Laboratory data

Researchers measured PbO and found that its melting point is 1161 K.
When NiZr2 (I4/mcm, CuAl2 type (C16)) is measured, the melting point is 1440 K.
Researchers measured SeF4 and found that its melting point is 263.5 K.
Researchers measured CdIn2S4 (melting or solidus temperature) and found that its melting point is 1378 K.
Researchers measured NaCN (cubic NaCN I) and found that its melting point is 835 K.
When MgF2 is measured, the melting point is 1535 K.
Researchers measured Be (approximate value) and found that its melting point is 1550 K.
Researchers measured V3B2 (tetragonal) and found that its melting point is 2338 K.
Researchers measured NbCl5 and found that its melting point is 477.9 K.
Researchers measured Ni7Si13 and found that its melting point is 1245 K.
Researchers measured PCl3 and found that its melting point is 179.4 K.
Researchers measured Yb2Si2O7 and found that its melting point is 2120 K.
When H2 (solid, pure parahydrogen) is measured, the melting point is 13.83 K.
When Bi2Se3 (R-3m, tetradymite) is measured, the melting point is 979 K.
When CdSiO3 is measured, the melting point is 1514 K.
Researchers measured N2 (P63/mmc, hexagonal) and found that its melting point is 63.13 K.
When Na4P2O7 is measured, the melting point is 1252.2 K.
Researchers measured Re and found that its melting point is 3439 K.
When Ag2SeO3 is measured, the melting point is 803.15 K.
Researchers measured Rb (Im-3m, bcc) and found that its melting point is 312.47 K.
Researchers measured SnTe (congruent) and found that its melting point is 1079 K.
Researchers measured PrB6 and found that its melting point is 2883 K.
Researchers measured Pb2P2O7 and found that its melting point is 1098 K.
When MoF6 (from plastic crystal phase) is measured, the melting point is 290.7 K.
When NbMn2 (P63/mmc, C14 Laves) is measured, the melting point is 1793 K.
When AgGaS2 is measured, the melting point is 1271 K.
Researchers measured SiO2 (cristobalite) and found that its melting point is 1988 K.
Researchers measured AgGaSe2 and found that its melting point is 1123 K.
Researchers measured Yb (Im-3m, β, bcc) and found that its melting point is 1088 K.
When H2 (hcp) is measured, the melting point is 13.66 K.
When HgTe (maximum melting point, under 1.25 MPa Hg vapour) is measured, the melting point is 943 K.
When HgI2 (orthorhombic) is measured, the melting point is 525 K.